Values from experiment

According to lab measurements, Pu (β, body-centred monoclinic, 463 K) has a unit cell of a = 9.284 Å, b = 10.463 Å, c = 7.859 Å.

In the laboratory, Na3InP2 (monoclinic) shows a unit cell of a = 9.401 Å, b = 7.371 Å, c = 15.358 Å.

In the laboratory, Tl2CdNi(NO2)6 (J2_1 or related cubic structure) shows a unit cell of a = 10.39 Å.

In the laboratory, BaTi2O5 (monoclinic) shows a unit cell of a = 16.91 Å, b = 3.94 Å.

According to lab measurements, HfScMo2VO12 (orthorhombic, Pbcn setting, 298 K) has a unit cell of a = 13.15 Å, b = 9.487 Å, c = 9.578 Å.

In the laboratory, Cr (bcc) shows a unit cell of a = 2.89 Å.

According to lab measurements, B (powder, tetragonal boron-I) has a unit cell of a = 8.8 Å, c = 5.05 Å.

According to lab measurements, AgGaS2 has a unit cell of c = 10.28 Å.

In the laboratory, Cr3S4 (monoclinic) shows a unit cell of a = 5.964 Å, b = 3.428 Å, c = 11.272 Å.

According to lab measurements, IrF4 (orthorhombic) has a unit cell of a = 9.64 Å, b = 9.25 Å, c = 5.67 Å.

According to lab measurements, H2O (Pn-3m, ice VII, data reduced to 1 atm, 110 K) has a unit cell of a = 3.43 Å.

According to lab measurements, La9.33Si5.7Ti0.3O26 (powder, apatite) has a unit cell of a = 9.714 Å, c = 7.207 Å.

According to lab measurements, Cu(NH3)4(MnO4)2 has a unit cell of a = 5.413 Å, b = 9.093 Å, c = 10.749 Å.

According to lab measurements, NiS (P63/mmc, NiAs type, composition may deviate from nominal) has a unit cell of a = 3.44 Å, c = 5.34 Å.

In the laboratory, BaCa2Si3O9 (walstromite) shows a unit cell of a = 6.743 Å, b = 9.607 Å, c = 6.687 Å.

In the laboratory, ReCl3 (R-3m, high-temperature form, hexagonal axes) shows a unit cell of a = 10.33 Å, c = 20.36 Å.